Researchers measured BeO (alpha, 298.15 K) and found that its heat capacity is 26 J/(mol K). Researchers measured Cr2O3 (310 K) and found that its heat capacity is 126 J/(mol K). Researchers measured Ni (298 K) and found that its heat capacity is 25 J/(mol K). Researchers measured AsS (P21/c, α, realgar, 298.15 K) and found that its heat capacity is 47 J/(mol K). Researchers measured Sn (Fd-3m, α, diamond structure, 300 K) and found that its heat capacity is 25 J/(mol K). When Dy (298 K) is measured, the heat capacity is 28 J/(mol K). Researchers measured KH2PO4 (I-42d) and found that its heat capacity is 120 J/(mol K). When MoBr3 (298 K) is measured, the heat capacity is 105 J/(mol K). When MoC (298.15 K) is measured, the heat capacity is 31 J/(mol K). When Mg (hexagonal, 273 to 373 K) is measured, the heat capacity is 25 J/(mol K). Researchers measured Ir (273 to 373 K) and found that its heat capacity is 26 J/(mol K). Researchers measured AgCl (1858 data) and found that its heat capacity is 55 J/(mol K). Researchers measured Zr (commercial purity, grade 702, 298 K) and found that its heat capacity is 26 J/(mol K). Researchers measured BeO (alpha, 300 K) and found that its heat capacity is 26 J/(mol K). Researchers measured InAsO4 (298 K) and found that its heat capacity is 119 J/(mol K). When ScF3 is measured, the heat capacity is 85 J/(mol K). Researchers measured Mo (298 K) and found that its heat capacity is 24 J/(mol K). When Li (mean over the range, 273 to 373 K) is measured, the heat capacity is 24 J/(mol K). Researchers measured CuGaS2 and found that its heat capacity is 89 J/(mol K). Researchers measured Ni (mean over 0 to 100 C, 273 to 373 K) and found that its heat capacity is 25 J/(mol K). Researchers measured Pu (mean over 0-100 C, 273 to 373 K) and found that its heat capacity is 35 J/(mol K). Researchers measured Cu (nominal value of certified reference material, 293 K) and found that its heat capacity is 24 J/(mol K). When Al4C3 (300 K) is measured, the heat capacity is 117 J/(mol K). Researchers measured Ni (normal conditions) and found that its heat capacity is 26 J/(mol K).